Reported measurements

Ta2Mn4O9 (P-3c1, corundum type) | measured | Néel temperature 104 K
InMnO3 (hexagonal) | measured | Néel temperature 120 K